formula, source, diffusion prefactor D0 [cm²/s]
"Ag0.502Mg0.498 (polycrystal, for Ag, 773 to 973 K)", lab-measured, 0.28
"Ti (polycrystal, β, second of two listed Arrhenius terms, for V, 1173 to 1818 K)", lab-measured, 1.4
"Al (initial alloy 0.85 or 0.17 at% Cu, for Cu, 730 to 838 K)", lab-measured, 0.084
"Pd (fcc, dilute limit, for D)", lab-measured, 0.0017
"CoO (annealed in air, for O)", lab-measured, 50
"Cu0.995Sb0.005 (polycrystal, for Cu, 1005 to 1145 K)", lab-measured, 0.6
Ge (for Al), lab-measured, 160
"NaI (for Tl, 670 to 910 K)", lab-measured, 0.005
"Ag2S (β (monoclinic, low-temperature), for S)", lab-measured, 0.24
"Co (99.0-99.7% purity, for Co, 1323 to 1523 K)", lab-measured, 0.37
Si (for As), lab-measured, 12
"SiO2 (amorphous, vitreous silica, for D2, 573 to 1273 K)", lab-measured, 0.00051